Values from experiment

According to lab measurements, Cd (polycrystal, 100 K) has a density of 8800 kg/m³.
In the laboratory, Gd2Si2O7 (P-1, 293 K) shows a density of 5820 kg/m³.
In the laboratory, GeO2 (amorphous) shows a density of 3600 kg/m³.
According to lab measurements, MoTe2 has a density of 7780 kg/m³.
According to lab measurements, Hf (600 K) has a density of 13220 kg/m³.
According to lab measurements, Mn3O4 has a density of 4700 kg/m³.
According to lab measurements, YbP (Fm-3m, NaCl structure) has a density of 7720 kg/m³.
In the laboratory, H2O (ice, 233.15 K) shows a density of 922.42 kg/m³.
According to lab measurements, Pr4W3O15 (P42/nmc) has a density of 7370 kg/m³.
In the laboratory, Fe shows a density of 7848 kg/m³.
In the laboratory, Al2O3 (ceramic, 99.9% pure, 298 K) shows a density of 3960 kg/m³.
In the laboratory, Gd2O3 (Ia-3, cubic) shows a density of 7600 kg/m³.
According to lab measurements, Cu (1200 K) has a density of 8470 kg/m³.
According to lab measurements, PbO (P4/nmm, litharge, α) has a density of 9280 kg/m³.
According to lab measurements, Au (cubic m3m) has a density of 19300 kg/m³.
According to lab measurements, Al2TiO5 (pseudobrookite) has a density of 3700 kg/m³.
In the laboratory, Yb2O3 shows a density of 9293 kg/m³.
In the laboratory, Bi24Fe2O39 (I23) shows a density of 9080 kg/m³.
In the laboratory, Pb (sheet) shows a density of 11340 kg/m³.
According to lab measurements, CeB6 (Pm-3m, CaB6 type) has a density of 4870 kg/m³.
According to lab measurements, (NH3OH)NO3 (solid) has a density of 1830 kg/m³.
In the laboratory, Al2O3 shows a density of 3979 kg/m³.
According to lab measurements, Al (99.992% Al (AA 1199)) has a density of 2710 kg/m³.
In the laboratory, Zn (300 K) shows a density of 7131 kg/m³.
According to lab measurements, B4C (rhombohedral) has a density of 2510 kg/m³.
In the laboratory, CaAl2Si2O8 (anorthite) shows a density of 2750 kg/m³.
According to lab measurements, Mn (α-Mn, 298.15 K) has a density of 7440 kg/m³.
In the laboratory, V2O5 (298 K) shows a density of 3367 kg/m³.
In the laboratory, Ar (solid) shows a density of 1656 kg/m³.
According to lab measurements, Fe2O3 (hematite (α)) has a density of 5271 kg/m³.
In the laboratory, SiO2 (amorphous, 400 K) shows a density of 2190 kg/m³.
According to lab measurements, Ho2(WO4)3 (C2/c) has a density of 7800 kg/m³.